Measured properties

composition & method & size of the valence band offset [eV] \\
\hline
SrTiO3 (with BaSnO3, SrTiO3's edge is higher) & experiment & 0.28 \\
GaAs (F-43m, zincblende, with AlAs, GaAs's edge is higher) & experiment & 0.55 \\
In0.53Ga0.47As (low temperature, near 0 K, with InP, In0.53Ga0.47As's edge is higher) & experiment & 0.36 \\
Al0.28Ga0.72As (derived from level crossings under pressure, with GaAs, GaAs's edge is higher, 8 K) & experiment & 0.11 \\
SiO2 (amorphous, film, with Si, Si's edge is higher) & experiment & 4.7 \\
LaAlO3 (film, oxide grown by MBE, with Ge, Ge's edge is higher) & experiment & 2.9 \\
InN (film, wurtzite, InN grown on GaN, strained, with GaN) & experiment & 0.93 \\
InAs (film, strained InAs grown on AlSb, with AlSb) & experiment & 0.18 \\
Gd2O3 (electron-beam evaporated Gd2O3, with GaN, GaN's edge is higher) & experiment & 0.55 \\
SiO2 (amorphous, film, (111) face, thermal oxide 1.8-3.7 nm on H-terminated Si(111), corrected for charging, with Si, Si's edge is higher) & experiment & 4.4 \\
InAs (Si overlayer on f substrate, with Si, Si's edge is higher) & experiment & 0.15 \\
BeTe (F-43m, zincblende, with ZnSe, BeTe's edge is higher) & experiment & 0.9 \\